## Na2ZrSi2O7 (at 589 nm, least principal value)
Experimental results
refractive index: 1.7

## LiNbO3 (at 1150 nm, trigonal, in the basal plane)
Experimental results
refractive index: 2.2

## As2Te3 (film, wavelength 1-8 um)
Experimental results
refractive index: 3.8

## CePO4(H2O) (at 589 nm, rhabdophane)
Experimental results
refractive index: 1.7

## Ba2NaNb5O15 (at 1064.2 nm, point group mm2, least principal value)
Experimental results
refractive index: 2.2

## Al2O3 (at 5577 nm, in the basal plane, 297 K)
Experimental results
refractive index: 1.6

## Ca7(PO4)2(SiO4)2 (at 589 nm, nagelschmidtite, middle principal value)
Experimental results
refractive index: 1.7

## CaTiSiO5 (at 589 nm, titanite, yellow light, middle principal value)
Experimental results
refractive index: 1.9

## Cs2Mn(SO4)2(H2O)6 (at 589 nm, Tutton's salt, least principal value)
Experimental results
refractive index: 1.5

## Al (film, at 950 nm, evaporated mirror coating)
Experimental results
refractive index: 1.8

## Ca2SiO4 (β, clinker mineral, middle principal value)
Experimental results
refractive index: 1.7

## NH4ClO4 (at 589 nm, orthorhombic, anisotropic crystal)
Experimental results
refractive index: 1.5

## SiO2 (at 589 nm, high quartz (α-quartz in source's naming), high-temperature form, along c)
Experimental results
refractive index: 1.5

## SrCr2O7(H2O)3 (at 589 nm, monoclinic, middle principal value)
Experimental results
refractive index: 1.7

## NaAl(SO4)2(H2O)11 (at 589 nm, mendozite, artificial, water content uncertain (11-12 H2O), least principal value)
Experimental results
refractive index: 1.4

## As40S30Se30 (amorphous, film, at 632.8 nm, before light exposure)
Experimental results
refractive index: 2.8